Cu (320 K) was studied experimentally, and its resistivity equals 1.9 μΩ cm.